compound	diffusion prefactor D0 (experimental) [cm²/s]
Ni (above Curie temperature, small H concentration, for H)	0.0069
InSb (surface vacancy-controlled, for Cu)	0.0009
Ni53Sb47 (P63/mmc, B8_2, for Sb, in the basal plane)	3.4
PbTe (for Te, 773 to 1073 K)	2.7e-06
Sn (tetragonal, for Ni, along c)	0.0199
Ag (fcc, for Cu)	1.2
LaNi5.03H4.95 (β, for H, 215 to 301 K)	5e-06
Ti0.917Fe0.083 (for Fe, 1273 to 1573 K)	3.6
AgBr (for Ag, 413 to 523 K)	1.3
MgO (for Fe, 1323 to 1993 K)	8.93e-05
Ge (for Ga)	40
Fe (Im-3m, α, bcc, ferromagnetic range, for Co)	7.19
Ti (Im-3m, β, for Ti, 1163 to 1853 K)	0.00163
Ti (polycrystal, β, higher-energy term of two, for Nb, 1273 to 1873 K)	20
ZrSiO4 (amorphous, 4He, natural zircon amorphised by radiation, 8.0e18 alpha/g, for He)	0.00637
Ti (hcp, for C)	5.11
Pb (fcc, 2 at% Sn, for Sn, 518 to 558 K)	3.96
RbAl11O17 (β-alumina, M+ self-diffusion, ideal formula, actual has excess M+, for Rb, in the basal plane, 473 to 673 K)	3.4e-05
Si (furnace annealing, from doped polysilicon layer, at 1e20 As per cm3, for As, along [111], 1123 to 1323 K)	0.9
Al (bulk diffusion, approximate, for Al)	1.7
Ni (for Co, 1173 to 1523 K)	1.46
Fe (Im-3m, δ, for O, 1623 to 1773 K)	0.037
Cr (solid solution, for C, 1073 to 1773 K)	0.0083
Nb (below 1000 K, for D)	0.00052
CdS (for S, 1073 to 1173 K)	0.016
CdS (for Cd, 670 to 1000 K)	1.1e-05
Si (amorphous, trap-limited, long annealing time limit, for K)	200
Si (for Sb, 1368 to 1653 K)	5.6
InSb (with activation energy 1.6 eV, for Zn)	5.5
Zr (β, 0-41 at.% H, independent of concentration, for H, 1033 to 1283 K)	0.00532
CaSiO3 (α, preliminary data, for Ca)	70000
Ti (β, for Ti, 1173 to 1853 K)	0.0019